Experimental results

UAs2 (powder) by measurement -> Néel temperature 272.2 K
IrMnGa (F-43m, C1_b half-Heusler) by measurement -> Néel temperature 60 K
Co0.65Mn0.35 by measurement -> Néel temperature 13 K
CeAl2 (Fd-3m, MgCu2 type) by measurement -> Néel temperature 3.9 K
ZnFe2O4 (spinel) by measurement -> Néel temperature 9.5 K
MnCO3 (R-3c, calcite type) by measurement -> Néel temperature 32 K
CsNiF3 (three-dimensional ordering of ferromagnetic chains) by measurement -> Néel temperature 2.61 K
TmNi2Si2 by measurement -> Néel temperature 1.7 K